{"formula": "K3Cu(CN)4 (at 589 nm, middle principal value)", "source": "measured", "refractive index": 1.552}
{"formula": "In2O3 (film, 1.5e+20 carriers per cm³, at 600 nm, H-doped, annealed at 140 C)", "source": "measured", "refractive index": 2}
{"formula": "K2MnF5 (at 486 nm, least principal value)", "source": "measured", "refractive index": 1.414}
{"formula": "Al2PO4(OH)3 (at 589 nm, augelite, birefringent)", "source": "measured", "refractive index": 1.58}
{"formula": "Ge (at 405 nm, bulk sample)", "source": "measured", "refractive index": 4.25}
{"formula": "Gd3Al2Ga3O12 (at 520 nm, garnet, Ce-doped)", "source": "measured", "refractive index": 1.9}
{"formula": "CaMgAl(PO4)2(OH)(H2O)4 (Pcca, at 589 nm, overite, least principal value)", "source": "measured", "refractive index": 1.568}
{"formula": "Au (film, at 640 nm, very thin film, about 12.6 nm thick)", "source": "measured", "refractive index": 0.39}
{"formula": "Ca(UO2)2(PO4)2(H2O)10.5 (at 589 nm, autunite, natural mineral, water content 10-12 H2O, anomalously biaxial, greatest principal value)", "source": "measured", "refractive index": 1.578}
{"formula": "AlAs (transparent region)", "source": "measured", "refractive index": 3.1}
{"formula": "MgFe6Si8O22(OH)2 (at 589 nm, grunerite, least principal value)", "source": "measured", "refractive index": 1.686}
{"formula": "(CaSiO3)(CaCO3)(CaSO4)(H2O)15 (at 589 nm, thaumasite, relative to air, in the basal plane)", "source": "measured", "refractive index": 1.507}